Experimental results

## Pb6Sb14S27 (zinkenite, specific gravity of mineral)
Lab-measured results
density: 5.3 g/cm³

## ScN (cubic)
Lab-measured results
density: 4.21 g/cm³

## Fe2SiO4 (Fd-3m, spinel, from X-ray cell)
Lab-measured results
density: 4.848 g/cm³

## Ca3Si6O15(H2O)7 (P1, nekoite, calculated from X-ray cell)
Lab-measured results
density: 2.217 g/cm³

## NH4HgCl2(SCN) (from X-ray cell)
Lab-measured results
density: 3.24 g/cm³

## Li2ThN2 (P-3)
Lab-measured results
density: 6.95 g/cm³

## MnSeO4 (Pnma, β, ZnSO4 type)
Lab-measured results
density: 4.157 g/cm³

## BaMn9O16(OH)4 (psilomelane, 298 K)
Lab-measured results
density: 4.71 g/cm³

## Na2UF6 (Immm, γ, orthorhombic)
Lab-measured results
density: 5.06 g/cm³

## Al2Si2O5(OH)4 (P1, kaolinite)
Lab-measured results
density: 2.599 g/cm³

## NH4H2PO4 (body-centered tetragonal, 293 K)
Lab-measured results
density: 1.803 g/cm³

## EuSm2Se4 (I-43d, Th3P4 type)
Lab-measured results
density: 7.24 g/cm³